[lab-measured] ZnO (film, 3.4e+20 carriers per cm³, Al-doped, 0.5 wt% Al2O3, sputtered in 0.3% H2/Ar): electron mobility = 36 cm²/(V s)
[lab-measured] InP (film, 3e+14 carriers per cm³, n-type, apparently compensated, grown with tertiarybutylphosphine, Hall, 77 K): electron mobility = 76000 cm²/(V s)
[lab-measured] BP (F-43m, zincblende): electron mobility = 190 cm²/(V s)
[lab-measured] Cd0.9Zn0.1Te0.97Se0.03 (F-43m, zincblende, vertical Bridgman grown, drift): electron mobility = 710 cm²/(V s)
[lab-measured] Cs3Sb (Fm-3m, cubic): electron mobility = 500 cm²/(V s)
[lab-measured] InP (1.2e+16 carriers per cm³, undoped n-type, compounded in SiO2 crucible, Hall, 77 K): electron mobility = 11300 cm²/(V s)
[lab-measured] CuInSe2 (film, 2.1e+19 carriers per cm³, n-type, vacuum annealed, Cu:In:Se = 20.7:27:52.3): electron mobility = 1.89 cm²/(V s)
[lab-measured] Ga2O3 (C2/m, film, β, MOCVD-grown epitaxial film, 298 K): electron mobility = 176 cm²/(V s)
[lab-measured] CdSnP2 (I-42d, 1e+17 carriers per cm³, chalcopyrite, n-type, nominally pure, solution-grown, typical value): electron mobility = 2000 cm²/(V s)
[lab-measured] SnSe (polycrystal, 4.5e+20 carriers per cm³, n-type, 3% Sb-doped, sintered nanostructured, 823 K): electron mobility = 0.97 cm²/(V s)
[lab-measured] CrTe2: electron mobility = 12 cm²/(V s)
[lab-measured] GaP0.38As0.62 (1.5e+15 carriers per cm³, epitaxial, vapor phase, 300 K): electron mobility = 3150 cm²/(V s)
[lab-measured] Cs2SnI6 (Fm-3m, polycrystal, cold-pressed pellet, intrinsic n-type, Hall, 300 K): electron mobility = 8.6 cm²/(V s)
[lab-measured] SiC (P63mc, 1e+16 carriers per cm³, 6H, carriers is donor doping density, in the basal plane): electron mobility = 400 cm²/(V s)
[lab-measured] GaAs (F-43m, zincblende, 77 K): electron mobility = 200000 cm²/(V s)
[lab-measured] Si (film, polycrystalline, very heavily phosphorus-doped, approximate, Hall): electron mobility = 30 cm²/(V s)